Reported measurements

Researchers measured Eu4As2S (I-43d, anti-Th3P4 type) and found that its unit cell is a = 9.199 Å.
When HoIn3S6 (orthorhombic) is measured, the unit cell is a = 3.92 Å, b = 11.68 Å, c = 21.11 Å.
When Sr0.9La0.1CuO2 (P4/mmm, infinite layer) is measured, the unit cell is a = 3.951 Å, c = 3.409 Å.
When GdOCl (P4/nmm, PbFCl type) is measured, the unit cell is a = 3.95 Å, c = 6.672 Å.
When CaTl3 (Pm-3m, L1_2) is measured, the unit cell is a = 4.796 Å.
Researchers measured Er2SiO5 (RE Oxy B type, monoclinic, I2/c setting) and found that its unit cell is a = 10.33 Å, b = 6.69 Å, c = 12.37 Å.
When Nb2GeC (P63/mmc) is measured, the unit cell is a = 3.24 Å, c = 12.82 Å.
When KCuF3 (tetragonal perovskite type) is measured, the unit cell is a = 4.14 Å, c = 3.926 Å.
When U (β, tetragonal, 973 K) is measured, the unit cell is a = 10.75 Å, c = 5.65 Å.
When LaMn0.75Mo0.25O3 (orthorhombic) is measured, the unit cell is a = 5.607 Å, b = 5.675 Å, c = 7.934 Å.
When CuAlSnSe4 (tetragonal) is measured, the unit cell is a = 5.604 Å, c = 10.95 Å.
When Nb0.759Al0.241 (Pm-3n, A15, Al content inferred from lattice parameter) is measured, the unit cell is a = 5.183 Å.
When Rb2CsSiF7 (P4/mbm, K3SiF7 type) is measured, the unit cell is a = 8.099 Å, c = 5.899 Å.
Researchers measured BaThO3 (Pm-3m, cubic perovskite type (E21)) and found that its unit cell is a = 4.49 Å.
Researchers measured CaNH4P3O9 (benitoite type) and found that its unit cell is a = 6.887 Å, c = 10.448 Å.
Researchers measured Ca2Nd3F(SiO4)3 (P63/m, apatite) and found that its unit cell is a = 9.536 Å, c = 6.998 Å.
When NiFe2O4 (Fd-3m, polycrystal, spinel, 298 K) is measured, the unit cell is a = 8.348 Å.
When Na8Eu2(Si2Te6)2 is measured, the unit cell is b = 13.22 Å.
Researchers measured BN (F-43m, zincblende) and found that its unit cell is a = 3.618 Å.
Researchers measured BiNa3(P3O9)2(H2O)9 (R-3c) and found that its unit cell is a = 30.845 Å, c = 13.085 Å.
Researchers measured CdO (Fm-3m, film, rock salt, SILAR-grown, from (200) peak) and found that its unit cell is a = 4.66 Å.
Researchers measured C60 (2D-T tetragonal polymer, polymerised at 2.3-2.5 GPa, 820 K) and found that its unit cell is a = 9.082 Å, c = 14.99 Å.
When Mg (P63/mmc, hcp, 293 K) is measured, the unit cell is a = 3.203 Å, c = 5.2 Å.
When SrCO3 (oP20) is measured, the unit cell is a = 5.11 Å.